Measured properties

| formula | cohesive energy [kJ/mol], experimental |
|---|---|
| Cd (enthalpy of atomization) | 112 |
| HfC | 1510 |
| As (standard enthalpy of atomisation) | 290 |
| Sr (standard enthalpy of sublimation) | 164 |
| W (enthalpy of atomisation at 298 K, not 0 K, 298 K) | 850 |
| Ti (standard enthalpy of vaporization to monatomic gas at 298 K, 298 K) | 474 |
| Ta (atomisation enthalpy at 298 K, 298 K) | 782 |
| As (grey, standard enthalpy of atomization) | 303 |
| Mg (sublimation enthalpy) | 149 |
| Au (enthalpy of formation of monatomic gas at 298 K, 298 K) | 369 |
| Ba (sublimation enthalpy at 25 C, 298 K) | 178 |
| Cs (enthalpy of atomization at 298 K, 298 K) | 79 |
| Be (enthalpy of atomization) | 324 |
| Bi (trigonal, standard enthalpy of atomisation, 298 K) | 207 |
| Ho (atomisation enthalpy at 298.15 K, 298 K) | 301 |
| Ga (enthalpy of atomisation at 298 K, 298 K) | 273 |
| Ag2O (298 K) | 849 |
| Ru (atomization enthalpy at 25 C, 298 K) | 650 |
| Ca (atomisation enthalpy at 298 K, from standard state, 298 K) | 178 |
| Ca3(PO4)2 (enthalpy of atomisation at 298 K, 298.15 K) | 7280 |
| Be (standard enthalpy of atomisation) | 324 |
| Th (Fm-3m, α, A1 (fcc), enthalpy of sublimation at 298 K, 298 K) | 575 |
| Al | 334 |
| Pu (enthalpy of atomisation at 298 K, not 0 K, 298 K) | 345 |
| Ba (standard sublimation enthalpy, 298 K) | 179 |
| Co (standard enthalpy of atomization) | 439 |
| Te (atomisation energy) | 197 |
| Kr (Fm-3m, fcc, extrapolated to 0 K and zero pressure, 0 K) | 11 |
| ZnO (atomisation enthalpy at 298 K, 298 K) | 728 |
| Au (Fm-3m, fcc, heat of sublimation) | 368 |
| Na (enthalpy of vaporization of the solid to atoms) | 109 |
| B (standard atomisation enthalpy) | 590 |